compound & method & linear thermal expansion coefficient [10⁻⁶/K] \\
\hline
Th0.961U0.039O2 (Fm-3m, fluorite, 293 to 1173 K) & experiment & 9.35 \\
InSb (300 K) & experiment & 5.04 \\
VC0.82 (cubic, 298 to 1273 K) & experiment & 7.31 \\
HfB2 (along a, 300 to 1000 K) & experiment & 6.39 \\
Be & experiment & 12 \\
Ta2AlC (along c) & experiment & 6.4 \\
TiO2 (tetragonal, along c, 293 to 1073 K) & experiment & 10.1 \\
Sr2MgMoO6 (mean, in air, oxygen-nonstoichiometric, 382 to 633 K) & experiment & 11.7 \\
Os (P63/mmc, hcp, 293 K) & experiment & 4.6 \\
Bi (rhombohedral) & experiment & 13.4 \\
In3Y (500 K) & experiment & 19.3 \\
LiYF4 (laser crystal, rare-earth-doped, along a) & experiment & 13 \\
La0.8Sr0.2MnO3 (oxygen content 3-delta) & experiment & 13.1 \\
SiO2 (amorphous, mean from 0 °C, 273.15 to 323.15 K) & experiment & 0.44 \\
Fe (Im-3m, ferrite, mean coefficient) & experiment & 14.5 \\
Tl (hexagonal, 298 K) & experiment & 30.2 \\